Task: give the experimental result for Ca4Mg(B4O6(OH)6)(CO3)2 (borcarite).
Answer: unit cell a = 17.84 Å, b = 8.38 Å, c = 4.445 Å

Q: What unit cell has been measured for PuB (Fm-3m, NaCl type)?
A: a = 4.92 Å.

Task: give the experimental result for Ce4Fe4C7 (powder, tetragonal).
Answer: unit cell a = 7.22 Å, c = 5.82 Å

Task: give the experimental result for NaAl3Si3O10(OH)2 (paragonite, natural sample, minor K, Ca, Fe).
Answer: unit cell b = 8.9 Å

Task: give the experimental result for LiNi0.4Mn0.4Co0.2O2 (R-3m, R-3m layered).
Answer: unit cell a = 2.862 Å, c = 14.274 Å

Task: give the experimental result for ZrCr2 (hexagonal).
Answer: unit cell a = 5.089 Å, c = 8.279 Å

Q: What unit cell has been measured for SrHgSnS4 (orthorhombic)?
A: a = 10.407 Å, b = 10.487 Å, c = 6.558 Å.

Q: What unit cell has been measured for KMgClSO4(H2O)3 (kainite)?
A: a = 19.76 Å, b = 16.26 Å, c = 9.57 Å.

Q: What unit cell has been measured for WO2 (monoclinic)?
A: a = 5.575 Å.

Q: What unit cell has been measured for Cu5FeS4 (R3m, high-temperature bornite, rhombohedral, quenched, hexagonal axes)?
A: a = 3.862 Å.

Q: What unit cell has been measured for KMg2Al5Si4O18 (powder, cordierite, 298 K)?
A: a = 9.811 Å, c = 9.47 Å.

Q: What unit cell has been measured for BaZrSi3O9 (P-6c2, bazirite, synthetic)?
A: a = 6.755 Å, c = 9.98 Å.

Task: give the experimental result for Al5Ni2Zr (tetragonal).
Answer: unit cell c = 14.41 Å

Task: give the experimental result for Ag5Zn8 (cubic).
Answer: unit cell a = 9.349 Å

Q: What unit cell has been measured for La2(SO4)3(H2O)8 (orthorhombic)?
A: a = 17.366 Å, b = 9.953 Å, c = 9.554 Å.

Q: What unit cell has been measured for NH3SO3 (orthorhombic)?
A: a = 8.066 Å, b = 8.115 Å, c = 9.255 Å.

Q: What unit cell has been measured for CdS (P63mc, wurtzite)?
A: a = 4.139 Å, c = 6.705 Å.

Q: What unit cell has been measured for Hf (β, cubic, high-temperature phase, stable above 2033 K)?
A: a = 3.62 Å.

Q: What unit cell has been measured for LaBa2Cu3O7 (La-123, tetragonal, nominal composition)?
A: a = 3.923 Å, c = 11.78 Å.

Q: What unit cell has been measured for Rb2H2P2O7(H2O)0.5?
A: a = 19.55 Å, b = 10.534 Å, c = 7.784 Å.

Task: give the experimental result for Na2ZrSi6O15(H2O)3 (powder, elpidite).
Answer: unit cell a = 7.114 Å, b = 14.676 Å, c = 14.598 Å

Q: What unit cell has been measured for BaPd2As2 (I4/mmm, second tetragonal structure, I4/mmm)?
A: a = 4.487 Å, c = 20.635 Å.

Task: give the experimental result for CdTe (diamond-like).
Answer: unit cell a = 6.46 Å

Task: give the experimental result for Cu11GeAsFe4S16 (P-42m, renierite).
Answer: unit cell a = 10.622 Å, c = 10.551 Å